Laboratory data

- CoSb3 (Im-3, skutterudite): bulk modulus (experimental) 93 GPa
- C (Fd-3m, diamond, from measured elastic constants): bulk modulus (experimental) 442 GPa
- AgCl (adiabatic): bulk modulus (experimental) 44 GPa
- KF (isothermal, 298 K): bulk modulus (experimental) 30.22 GPa
- Si: bulk modulus (experimental) 98 GPa
- MgSiO3 (powder, perovskite, isothermal, pressure derivative assumed 4): bulk modulus (experimental) 258 GPa
- Fe (Im-3m, bcc, derived from single-crystal elastic constants, 298 K): bulk modulus (experimental) 168.7 GPa
- Ge (Fd-3m, diamond, derived from single-crystal elastic constants, 298 K): bulk modulus (experimental) 74.9 GPa